Laboratory data

## XeMn2F10 (for Mn, 94 to 286 K)
Experimental results
effective paramagnetic moment: 4.2 μB

## CrCl3 (for Cr, 210 to 690 K)
Experimental results
effective paramagnetic moment: 3.8 μB

## Cr2O3 (for Cr)
Experimental results
effective paramagnetic moment: 3.7 μB

## Np3As4 (I-43d, Th3P4 type, for Np)
Experimental results
effective paramagnetic moment: 1.6 μB

## FeI2 (CdI2 type, for Fe)
Experimental results
effective paramagnetic moment: 5.9 μB

## (NH4)2FeF5(H2O) (for Fe, 298 K)
Experimental results
effective paramagnetic moment: 5.9 μB

## CeAl3 (Curie-Weiss behaviour down to 10 K, for Ce)
Experimental results
effective paramagnetic moment: 2.5 μB

## Y3Ni7B2C (P63/mmc, for Ni)
Experimental results
effective paramagnetic moment: 0.9 μB

## FeCl2 (Curie-Weiss fit above 100 K, for Fe)
Experimental results
effective paramagnetic moment: 5.4 μB

## Nd3Co11B4 (P6/mmm, for Co)
Experimental results
effective paramagnetic moment: 2.4 μB

## DyCu2Si2 (polycrystal, for Dy)
Experimental results
effective paramagnetic moment: 10 μB

## Au2Mn0.95Cr0.05 (polycrystal, average over Mn and Cr atoms)
Experimental results
effective paramagnetic moment: 4.5 μB